Experimental results

Measurements on NiO (preliminary, approximate, for Cl) yield a diffusion prefactor D0 of 1.8e-07 cm²/s.
By experiment, one obtains for Ti (β, second term (A2) of two-exponential fit, for U, 1173 to 1773 K) a diffusion prefactor D0 of 1.6e-05 cm²/s.
By experiment, one obtains for Ni0.947W0.053 (for W, 1373 to 1568 K) a diffusion prefactor D0 of 17 cm²/s.
By experiment, one obtains for Ag (for Ag) a diffusion prefactor D0 of 0.99 cm²/s.
By experiment, one obtains for In (for Ag, along c, 298 to 413 K) a diffusion prefactor D0 of 0.11 cm²/s.
By experiment, one obtains for Ag (fcc, first term of two-exponential fit, for Ag, 594 to 994 K) a diffusion prefactor D0 of 0.046 cm²/s.
Measurements on U0.94Mo0.06 (γ, chemical interdiffusion, for Mo, 1123 to 1323 K) yield a diffusion prefactor D0 of 20 cm²/s.
By experiment, one obtains for Ag0.748Au0.252 (for Ag, 929 to 1183 K) a diffusion prefactor D0 of 0.064 cm²/s.
By experiment, one obtains for SiO2 (amorphous, film, for B) a diffusion prefactor D0 of 3e-06 cm²/s.
Measurements on Zr (Im-3m, β, bcc, for Zr, 1173 to 1773 K) yield a diffusion prefactor D0 of 0.00014 cm²/s.
By experiment, one obtains for Ge (for Au, 873 to 1023 K) a diffusion prefactor D0 of 250 cm²/s.
By experiment, one obtains for Fe (γ (fcc), interstitial diffusion, for N) a diffusion prefactor D0 of 0.91 cm²/s.
Measurements on Fe (Im-3m, α, bcc, paramagnetic range, for Cu) yield a diffusion prefactor D0 of 0.57 cm²/s.
Measurements on MgAl2O4 (spinel, for Mg) yield a diffusion prefactor D0 of 200 cm²/s.
Measurements on Pd0.6Ag0.4 (foil not annealed, for D) yield a diffusion prefactor D0 of 0.0025 cm²/s.
Measurements on InAs (for Se) yield a diffusion prefactor D0 of 12.55 cm²/s.
By experiment, one obtains for W (penetration depth above 2 um, for C) a diffusion prefactor D0 of 0.3 cm²/s.
By experiment, one obtains for Cu (Fm-3m, fcc, for Cu) a diffusion prefactor D0 of 0.25 cm²/s.
By experiment, one obtains for C (graphite, for C) a diffusion prefactor D0 of 5 cm²/s.
By experiment, one obtains for Fe0.887O (53.0 at% O, for Fe, 1073 to 1383 K) a diffusion prefactor D0 of 0.031 cm²/s.
By experiment, one obtains for GaAs (for Cr, 700 to 1250 K) a diffusion prefactor D0 of 4300 cm²/s.
Measurements on Zr (α, for O) yield a diffusion prefactor D0 of 9.4 cm²/s.
Measurements on Cd (initial alloy 4.0 at% Hg, for Hg, 429 to 475 K) yield a diffusion prefactor D0 of 2.6 cm²/s.
By experiment, one obtains for Yb (β, bcc, for Yb, 995 to 1086 K) a diffusion prefactor D0 of 0.12 cm²/s.
By experiment, one obtains for ZnSe (Se-saturated, for Se, 1133 to 1293 K) a diffusion prefactor D0 of 0.13 cm²/s.
Measurements on Co0.49Ni0.51 (polycrystal, paramagnetic region, for Ni) yield a diffusion prefactor D0 of 0.21 cm²/s.
Measurements on Nb (Im-3m, bcc, for N) yield a diffusion prefactor D0 of 0.063 cm²/s.
Measurements on ZnS (P63mc, wurtzite, for Zn, 1198 to 1213 K) yield a diffusion prefactor D0 of 0.0003 cm²/s.
By experiment, one obtains for Pb (for Pd, 480 to 860 K) a diffusion prefactor D0 of 0.0038 cm²/s.
By experiment, one obtains for Zn (lattice diffusion, for Zn) a diffusion prefactor D0 of 0.4 cm²/s.
By experiment, one obtains for Ni (1 at% Al, for Al) a diffusion prefactor D0 of 1.87 cm²/s.
Measurements on Pb (Fm-3m, fcc, self-diffusion, for Pb) yield a diffusion prefactor D0 of 0.28 cm²/s.